Values from experiment

Experiments find that SiO2 (P43212, keatite) has a density of 2.499 g/cm³.
Experiments find that PbWO4 (tetragonal) has a density of 8.23 g/cm³.
Experiments find that FeVO4 (crystalline phase) has a density of 3.65 g/cm³.
Experiments find that NaCaMn3Si5O14(OH) (marsturite, measured specific gravity, natural sample) has a density of 3.46 g/cm³.
Experiment gives U3Si (ε, body-centred tetragonal, theoretical density) a density of 15.58 g/cm³.
Experiment gives KAl3Si3O10(OH)2 (muscovite, average for the mineral) a density of 2.82 g/cm³.
Experiments find that Am (β, cubic) has a density of 13.65 g/cm³.
Experiment gives (NH4)2RhCl5(H2O) (Pnma) a density of 2.33 g/cm³.
Experiments find that CoTiO3 has a density of 4.987 g/cm³.
Experiments find that BiI3 (hexagonal layered) has a density of 5.8 g/cm³.
Experiment gives LuB2 a density of 9.656 g/cm³.
Experiment gives NaSbF4 (P21/c, calculated from measured unit cell) a density of 3.85 g/cm³.
Experiment gives CaNi(OH)(AsO4) (P212121, nickelaustinite) a density of 4.27 g/cm³.
Experiments find that HBO2 (III, orthorhombic) has a density of 1.784 g/cm³.
Experiment gives Ti3SiC2 (ceramic) a density of 4.53 g/cm³.
Experiment gives Cu12Sb4S13 (I-43m, tetrahedrite, natural mineral) a density of 4.97 g/cm³.